Measured properties

As measured, RuSb (for Ru-Sb) is found to have a bond length of 2.7 Å.
FeSiO3 (orthopyroxene, mean over M2 octahedral site, for Fe-O) was studied experimentally, and its bond length equals 2.2 Å.
KXeO3F (shorter of two bridging Xe-F bonds, for Xe-F) was studied experimentally, and its bond length equals 2.4 Å.
Ni21Sn2P6 (Fm-3m, C6Cr23 type, Ni2-Sn, shortest Ni-Sn distance, for Ni-Sn) was studied experimentally, and its bond length equals 2.6 Å.
Mg3Al2Si3O12 (Ia-3d, pyrope (garnet), octahedral site, for Al-O) was studied experimentally, and its bond length equals 1.9 Å.
As measured, Cs2Pt(CN)4(N3)0.25(H2O)0.5 (for Pt-Pt, 298 K) is found to have a bond length of 2.9 Å.
Hg2(NO3)2(H2O)2 (for Hg-Hg) was studied experimentally, and its bond length equals 2.5 Å.
VOSO4(H2O)5 (short bond to oxido ligand, for V-O) was studied experimentally, and its bond length equals 1.6 Å.